Measurements on LiBr yield a melting point of 547 °C.
Measurements on Cr23C6 (cubic) yield a melting point of 1550 °C.
By experiment, one obtains for Co (Fm-3m, fcc) a melting point of 1495 °C.
By experiment, one obtains for TiSi2 (Fddd, C54) a melting point of 1500 °C.
Measurements on CrO3 (Ama2) yield a melting point of 187 °C.
Measurements on Cu0.903Zn0.097 yield a melting point of 1050 °C.
By experiment, one obtains for Cu3Cd2PS6 (incongruent) a melting point of 1103 °C.
Measurements on ZnSe (F-43m, zinc blende) yield a melting point of 1500 °C.
By experiment, one obtains for FeCl3 a melting point of 301 °C.
By experiment, one obtains for SeOF2 a melting point of 15 °C.
By experiment, one obtains for Nb2N a melting point of 2630 °C.
By experiment, one obtains for ZnCl2 a melting point of 326 °C.
Measurements on Cl2 (solid) yield a melting point of -101.5 °C.
By experiment, one obtains for AgAlP2Se6 (incongruent) a melting point of 588 °C.
Measurements on InF3 (hexagonal) yield a melting point of 1172 °C.
By experiment, one obtains for CaMgSiO4 (monticellite, incongruent) a melting point of 1498 °C.